Reported measurements

formula	unit cell (measured)
GeS (black phosphorus type)	a = 10.47 Å, b = 4.297 Å, c = 3.641 Å
AgCd (P63/mmc, β1 (A3), stable 230-440 °C)	a = 3.007 Å, c = 4.852 Å
CaSrGaMnO5.035 (brownmillerite)	a = 5.31 Å, b = 15.771 Å, c = 5.48 Å
SnTe (powder)	a = 6.309 Å
Tl2WO4 (Na2SO4(I) type, high-temperature hexagonal phase)	a = 6.289 Å, c = 8.106 Å
CaB6O10	a = 9.799 Å, b = 8.705 Å, c = 9.067 Å
CuPrS2 (monoclinic)	a = 6.42 Å, b = 6.86 Å, c = 7.21 Å
Mn2O3 (Ia-3, Mn2O3 type, cI80)	a = 9.408 Å